formula & method & refractive index \\
\hline
Na2Ca2Si9Al6O30(H2O)8 (at 589 nm, mesolite, greatest principal value, 298 K) & experiment & 1.5 \\
CaF2 (Eu-doped scintillator) & experiment & 1.4 \\
Mg5(PO4)2(CO3)(OH)2(H2O)4.5 (P21/c, at 589 nm, kovdorskite, middle principal value) & experiment & 1.5 \\
Re (at 589 nm, abraded surface) & experiment & 3.2 \\
CaF2 (Fm-3m, at 1571.5 nm, fluorite, relative to air, 293 K) & experiment & 1.4 \\
Si (mean value) & experiment & 3.4 \\
CuCl (at 5000 nm) & experiment & 1.9 \\
Ca3Al2O6(CaSO4)3(H2O)32.6 (at 589 nm, along c) & experiment & 1.5 \\
Au (film, at 550 nm) & experiment & 0.38 \\
AgAsS2 (at 589 nm, smithite, middle principal value) & experiment & 3.3 \\
SrSO4 (Pnma, at 589 nm, celestite, middle principal value) & experiment & 1.6 \\
ZrSiO4 (I41/amd, at 589 nm, zircon, in the basal plane) & experiment & 1.9 \\
ZrSiO4 (I41/amd, at 589 nm, zircon, high (non-metamict) type, along c) & experiment & 2 \\
RbBF4 (Pnma, at 589 nm) & experiment & 1.3 \\
Al2O3 (R-3c, at 589 nm, corundum) & experiment & 1.8 \\
ZnS (P63mc, at 633 nm, wurtzite, along c) & experiment & 2.4 \\
KFe(SO4)2(H2O)4 (at 589 nm, greatest principal value) & experiment & 1.6 \\
Al2SiO5 (at 589 nm, sillimanite, dark brown crystal, greatest principal value) & experiment & 1.7 \\
CdS (film, at 7000 nm, evaporated film) & experiment & 2.3 \\
Be3Al2Si6O18 (at 589 nm, beryl, in the basal plane) & experiment & 1.6 \\
Lu3Al5O12 (Ce-doped) & experiment & 1.8 \\
Ge (approximate, over main infrared transmission range) & experiment & 4 \\
(NH4)2Cd2(SO4)3 (at 589 nm, langbeinite) & experiment & 1.6 \\
RbBr (at 300 nm, cubic) & experiment & 1.6 \\